Cu (high purity) by measurement -> heat capacity 24.5 J/(mol K)
TaC0.99 (300 K) by measurement -> heat capacity 36.87 J/(mol K)
Cd (298 K) by measurement -> heat capacity 25.8 J/(mol K)
Al (300 K) by measurement -> heat capacity 24.38 J/(mol K)
Mn (298 K) by measurement -> heat capacity 26.1 J/(mol K)
SrCl2 (298 K) by measurement -> heat capacity 79.7 J/(mol K)
Cu (mean over 0-100 C, 273 to 373 K) by measurement -> heat capacity 24.48 J/(mol K)
Tl (mean over the temperature range, 293 to 373 K) by measurement -> heat capacity 27.9 J/(mol K)